Values from experiment

## Pb5Sb6S14 (triclinic, I-centred cell)
Experimental results
unit cell: a = 28.37 Å, b = 4.02 Å, c = 22.04 Å

## ZrO2 (monoclinic, 298 K)
Experimental results
unit cell: a = 5.194 Å, c = 5.308 Å

## AgIO3 (hexagonal)
Experimental results
unit cell: a = 7.46 Å, c = 15.45 Å

## Be (hcp)
Experimental results
unit cell: a = 2.28 Å, c = 3.57 Å

## RbAlSiO4 (ABW zeolite)
Experimental results
unit cell: a = 8.741 Å, b = 9.226 Å, c = 5.337 Å

## ZnAl2S4 (Fd-3m, spinel)
Experimental results
unit cell: a = 10.001 Å

## Li0.946NbO2.973 (R3c, congruent composition, hexagonal axes)
Experimental results
unit cell: a = 5.15 Å, c = 13.865 Å

## Cu2(SO4)O (dolerophanite)
Experimental results
unit cell: a = 9.41 Å, b = 6.31 Å, c = 7.64 Å